Laboratory data

According to lab measurements, CaMgSi2O6 (diopside, mean value for mineral) has a density of 3.27 g/cm³.
According to lab measurements, MnI2 has a density of 5.01 g/cm³.
According to lab measurements, Be (wire) has a density of 1.84 g/cm³.
According to lab measurements, Al (Fm-3m, cubic) has a density of 2.697 g/cm³.